In the laboratory, Rb2CO3 (291 to 320 K) shows a heat capacity of 28.4 cal/(mol K).

In the laboratory, Cu2Se (β, 298 K) shows a heat capacity of 19.516 cal/(mol K).

In the laboratory, B (crystalline boron, 298.16 K) shows a heat capacity of 2.65 cal/(mol K).

In the laboratory, MoS2 (298 K) shows a heat capacity of 15.406 cal/(mol K).

According to lab measurements, LuCl3(H2O)6 (298 K) has a heat capacity of 82 cal/(mol K).

According to lab measurements, Mg3(PO4)2 (298 K) has a heat capacity of 50.934 cal/(mol K).

In the laboratory, Mg(IO3)2 (anhydrous; constant over 298-817 K, 298 to 817 K) shows a heat capacity of 51.18 cal/(mol K).

In the laboratory, Fe0.95O (wustite, 298 K) shows a heat capacity of 12.43 cal/(mol K).